composition & method & density [g/cm³] \\
\hline
Li3PO4 (orthorhombic, 298 K) & experiment & 2.5 \\
Cs (293 K) & experiment & 1.9 \\
Pt & experiment & 22 \\
K3Ga3(Ge4.95Si2.05)Se20 (monoclinic, calculated from X-ray cell) & experiment & 4.1 \\